Reported measurements

[lab-measured] KH: formation enthalpy = -14 kcal/mol
[lab-measured] Mg2OCl2(H2O)16: formation enthalpy = -1440.8 kcal/mol
[lab-measured] AlI3: formation enthalpy = -71 kcal/mol
[lab-measured] Lu2O3 (298 K): formation enthalpy = -449.8 kcal/mol
[lab-measured] AgF (fluorargyrite, 298 K): formation enthalpy = -48.9 kcal/mol
[lab-measured] CaCO3 (aragonite, 298 K): formation enthalpy = -289.54 kcal/mol
[lab-measured] AgCl (298.15 K): formation enthalpy = -30.36 kcal/mol
[lab-measured] BaS2O6(H2O)2 (298 K): formation enthalpy = -552.5 kcal/mol
[lab-measured] NiF2 (P42/mnm, rutile, 298 K): formation enthalpy = -157 kcal/mol
[lab-measured] Nd(IO3)3 (298 K): formation enthalpy = -332 kcal/mol
[lab-measured] KF (298 K): formation enthalpy = -136.46 kcal/mol
[lab-measured] RbO2 (298 K): formation enthalpy = -68 kcal/mol
[lab-measured] BaO (298 K): formation enthalpy = -132.3 kcal/mol
[lab-measured] CuSe2 (298 K): formation enthalpy = -10.3 kcal/mol
[lab-measured] PbSe (Fm-3m, NaCl type, 298 K): formation enthalpy = -23.8 kcal/mol
[lab-measured] UOF(OH)(H2O)0.5 (298 K): formation enthalpy = -367.5 kcal/mol
[lab-measured] RbF (298 K): formation enthalpy = -133 kcal/mol
[lab-measured] Al(OH)3 (298 K): formation enthalpy = -304.8 kcal/mol
[lab-measured] Ca(ClO4)2(N2H4): formation enthalpy = -184.86 kcal/mol
[lab-measured] SiO2 (β-quartz, low-temperature form, stable below 848 K, 298 K): formation enthalpy = -217.75 kcal/mol
[lab-measured] Dy(BrO3)3(H2O)9: formation enthalpy = -856.1 kcal/mol
[lab-measured] PdF2 (298 K): formation enthalpy = -101.9 kcal/mol
[lab-measured] LaMg (298 K): formation enthalpy = -5.7 kcal/mol
[lab-measured] HgS (cinnabar, 298 K): formation enthalpy = -13.9 kcal/mol